formula	density (measured) [g/cm³]
MoSi2 (tetragonal)	6.31
VB (Cmcm, CrB type)	5.44
Ge3Li2CoO8 (ordered spinel)	5.06
Mg3Si4O10(OH)2 (talc, specific gravity, rounded)	2.7
HfV2 (Fd-3m, Laves C15)	9.3
Se (α)	4.5
Sr0.98AlEu0.02Si4N7 (β, monoclinic, calculated from lattice parameters)	3.529
Ba2ZnGe2OS6 (tetragonal, directly measured density)	3.74